Laboratory data

| compound | isomer shift [mm/s], lab-measured |
|---|---|
| Na5IO6 (129I, relative to ZnTe, for I) | -3.16 |
| Co(NH3)6FeCl6 (relative to alpha-Fe, for Fe, 78 K) | 0.54 |
| Ag3Fe(CN)6 (relative to alpha-Fe, for Fe, 298 K) | -0.147 |
| LaFeAsO (powder, relative to alpha-Fe, for Fe, 298 K) | 0.45 |